Experimental results

## Cu31S16 (djurleite, Cu 2p, unleached mineral with minor Cu2S, for Cu)
Measured results
core-level binding energy: 932.6 eV